Experimental results

composition	refractive index (experimental)
PbF2 (at 650 nm)	1.8
KNbO3 (at 532.1 nm, middle principal value)	2.3
FeSi2 (film, at 590.4 nm, β, orthorhombic, epitaxial on Si)	4
CaWO4 (at 589 nm, scheelite, greatest principal value)	1.9
NH2SO3H (at 546.1 nm, middle principal value)	1.6
CsH2AsO4 (at 347.2 nm, in the basal plane, 298 K)	1.6
Ca3(CO3)2Cl2(H2O)6 (at 589 nm, middle principal value)	1.5
Na2Cr2O7(H2O)2 (at 589 nm, greatest principal value, 298 K)	1.8
Yb0.08Y0.92Al3(BO3)4 (at 589.6 nm, 8 at.% Yb on Y site, along c)	1.7
CaCO3 (at 1042 nm, calcite, along c)	1.5
Na12Ca3Fe2Si12O36 (Pnnm, at 589 nm, imandrite, natural mineral, Fe partly substituted by Mn, Ti, Zr, greatest principal value)	1.6
CoSO4(H2O)7 (at 589 nm, monoclinic, single value)	1.5
RbMnF3	1.5
Na2SnS3(H2O)8 (at 589 nm, least principal value)	1.6
Ge (Fd-3m, at 2000 nm, diamond structure)	4.1
Si3N4 (amorphous, at 1060 nm, 298 K)	2